Laboratory data

Hf | measured | shear modulus 52.9 GPa
V (averaged experimental value referred to 0 K, 0 K) | measured | shear modulus 52.17 GPa
CaO (isotropic average, 1200 K) | measured | shear modulus 67.56 GPa
CaO (Fm-3m, rock salt, Hill average of single-crystal constants, 273 K) | measured | shear modulus 74 GPa